Reported measurements

Researchers measured Fe2NiAl and found that its magnetic order is ferromagnetic.
When Bi0.57Sr0.4Y0.03FeO3 (G-type, slightly canted, weak ferromagnetic moment; nanocrystalline) is measured, the magnetic order is antiferromagnetic.
When FeCO3 is measured, the magnetic order is antiferromagnetic.
Researchers measured BaTbO3 (polycrystal, perovskite, G-type) and found that its magnetic order is antiferromagnetic.
Researchers measured Sr0.75La0.25RuO3 (polycrystal) and found that its magnetic order is ferromagnetic.
When GdP (cubic) is measured, the magnetic order is antiferromagnetic.
When CeAs (Fm-3m, NaCl type, type I) is measured, the magnetic order is antiferromagnetic.
When Nd3Co8Ni5B2 is measured, the magnetic order is ferromagnetic.
When Sc2FeRu2.04Ir2.96B2 is measured, the magnetic order is ferromagnetic.
When GdH2 (Fm-3m, fluorite type) is measured, the magnetic order is antiferromagnetic.
When Li0.1Mn0.9Se (third kind, below 70 K; ferromagnetic from 70 to 110 K) is measured, the magnetic order is antiferromagnetic.
When Sr2NiWO6 is measured, the magnetic order is antiferromagnetic.
Researchers measured DyCu2Ge2 and found that its magnetic order is antiferromagnetic.
Researchers measured CoO (NaCl structure) and found that its magnetic order is antiferromagnetic.
Researchers measured CaCoSiO4 (Pnma, olivine) and found that its magnetic order is antiferromagnetic.
Researchers measured Pb3Fe2TeO9 (perovskite) and found that its magnetic order is antiferromagnetic.
When LaMnO3 (Pnma, orthorhombic perovskite, GdFeO3 type, A-type, slight spin canting with weak ferromagnetism) is measured, the magnetic order is antiferromagnetic.
When FeCr2S4 (spinel) is measured, the magnetic order is ferrimagnetic.
Researchers measured Eu2Er1Ga0.7Fe4.3O12 (Ia-3d, garnet) and found that its magnetic order is ferrimagnetic.
Researchers measured Fe0.47Rh0.53 (Pm-3m, powder, ordered CsCl type, low-temperature state; ferromagnetic above 60 C) and found that its magnetic order is antiferromagnetic.
When NdAgSn (P63/mmc, CaIn2 type) is measured, the magnetic order is antiferromagnetic.
Researchers measured Mn2TiO4 (α) and found that its magnetic order is ferrimagnetic.
When URhGe is measured, the magnetic order is ferromagnetic.
When In1.74Fe0.26O3 (R-3c, film, corundum, on sapphire with alpha-Fe2O3 buffer layer, 5 K) is measured, the magnetic order is ferromagnetic.
When Mn1.80Co0.20Sb (P4/nmm, Mn2Sb type, tetragonal, ferrimagnetic above exchange inversion temperature) is measured, the magnetic order is antiferromagnetic.
When BiNiO3 (P-1, triclinic perovskite, G-type, insulating) is measured, the magnetic order is antiferromagnetic.
When NpAs is measured, the magnetic order is antiferromagnetic.
When Mn3TeO6 (R-3, Mg3TeO6 type) is measured, the magnetic order is antiferromagnetic.
When KDy(MoO4)2 (ferromagnetic along c, antiferromagnetic along a) is measured, the magnetic order is antiferromagnetic.
Researchers measured Gd2Co7 and found that its magnetic order is ferrimagnetic.
When Fe3C (cementite, DO11) is measured, the magnetic order is ferromagnetic.
Researchers measured NiS2 (with weak ferromagnetism at lowest temperatures) and found that its magnetic order is antiferromagnetic.